As measured, KH2AsO4 (I-42d, tetragonal, phase I, 293 K) is found to have a unit cell of a = 7.626 Å, c = 7.158 Å.
As measured, GeSe0.2Te0.8 (cubic, 796 K) is found to have a unit cell of a = 5.98 Å.
EuAl1.2HoSi2.8O1.2N5.8 (hexagonal) was studied experimentally, and its unit cell equals a = 6.069 Å, c = 9.85 Å.
BaIn0.5U0.5O2.75 (perovskite, pseudocubic subcell, cube root of volume per formula unit) was studied experimentally, and its unit cell equals a = 4.275 Å.
As measured, Sn (β (white, tetragonal)) is found to have a unit cell of a = 5.831 Å, c = 3.181 Å.
As measured, DyHg3 (P63/mmc, Ni3Sn type) is found to have a unit cell of a = 6.543 Å, c = 4.88 Å.
Hg3S2ClI (radtkeite, orthorhombic) was studied experimentally, and its unit cell equals a = 16.85 Å, b = 20.27 Å, c = 9.133 Å.
Nb5Se4 (I4/m, Ti5Te4 type) was studied experimentally, and its unit cell equals a = 9.871 Å, c = 3.453 Å.
ZrCr2 (P63/mmc, C14) was studied experimentally, and its unit cell equals a = 5.089 Å, c = 8.279 Å.
Al2TiO5 (orthorhombic, axes labelled with c as the short axis) was studied experimentally, and its unit cell equals a = 9.433 Å, b = 9.641 Å, c = 3.593 Å.
Ca3TiNiGe3O12 (garnet) was studied experimentally, and its unit cell equals a = 12.335 Å.
As measured, Ni2Si (orthorhombic) is found to have a unit cell of c = 7.03 Å.
Co2Si (PbCl2-like, Pbnm axis setting) was studied experimentally, and its unit cell equals a = 7.109 Å, b = 4.918 Å, c = 3.738 Å.
As measured, Ru is found to have a unit cell of a = 2.7 Å, c = 4.27 Å.
As measured, Al0.9988Zr0.0012 (polycrystal, 0.4 wt% Zr, after high-pressure torsion at room temperature) is found to have a unit cell of a = 4.051 Å.
As measured, CrB is found to have a unit cell of a = 2.96 Å, b = 7.81 Å, c = 2.94 Å.
Ni3Pb2S2 (R-3m, β, shandite, natural specimen, 298 K) was studied experimentally, and its unit cell equals a = 5.576 Å, c = 13.658 Å.
LaNi4.5Si0.5 (P6/mmm, powder, nominal composition, 298 K) was studied experimentally, and its unit cell equals a = 5.007 Å, c = 3.992 Å.
PdBi2 (I4/mmm, β, 298 K) was studied experimentally, and its unit cell equals c = 12.984 Å.
As measured, Tb0.6Gd0.4Al2 is found to have a unit cell of a = 7.88 Å.
Na7(PO4)2F(H2O)19 (Fd-3c, natrophosphate) was studied experimentally, and its unit cell equals a = 27.712 Å.
As measured, LuVO4 (I41/amd, zircon type) is found to have a unit cell of a = 7.024 Å, c = 6.232 Å.
As measured, Ni2Si (powder, δ) is found to have a unit cell of a = 7.06 Å.
As measured, NiSc (Pm-3m, CsCl type) is found to have a unit cell of a = 3.171 Å.
UAl21Cr2 was studied experimentally, and its unit cell equals a = 10.197 Å, c = 14.412 Å.
As measured, CdFe2O4 (spinel, 293 K) is found to have a unit cell of a = 8.73 Å.
As measured, BaFe2As2 (I4/mmm, tetragonal, 175 K) is found to have a unit cell of a = 3.957 Å, c = 12.969 Å.
Bi12GeO20 (body-centred cubic) was studied experimentally, and its unit cell equals a = 10.146 Å.
As measured, K2In2Sb3 (monoclinic) is found to have a unit cell of b = 7.534 Å.
Na1.25Pd4Si4 (I4/mcm, tetragonal) was studied experimentally, and its unit cell equals a = 8.263 Å, c = 4.613 Å.
Pr2AlO3N (I4/mmm) was studied experimentally, and its unit cell equals a = 3.715 Å, c = 12.6 Å.
HoCo3B2 (P6/mmm, 298 K) was studied experimentally, and its unit cell equals a = 5.018 Å.